Laboratory data

ZnGeP2 by measurement -> unit cell a = 5.46 Å
La2CuO4 (orthorhombic, 300 K) by measurement -> unit cell a = 5.336 Å, b = 5.406 Å, c = 13.143 Å
SiAl5O2N5 (12H) by measurement -> unit cell a = 3.03 Å, c = 32.73 Å
Sc6Ni18Si11 by measurement -> unit cell a = 17.949 Å, b = 12.223 Å, c = 8.029 Å
Ba0.86Sr0.14Ti0.9Zr0.1O3 (Pm-3m, ceramic, cubic perovskite) by measurement -> unit cell a = 4.005 Å
Ni(NH3)6I2 (K2PtCl6 type) by measurement -> unit cell a = 10.88 Å
In2Se3 (α1, hexagonal) by measurement -> unit cell a = 4.02 Å, c = 19.2 Å
GdCoGe (TiNiSi type) by measurement -> unit cell a = 6.995 Å, b = 4.269 Å, c = 7.253 Å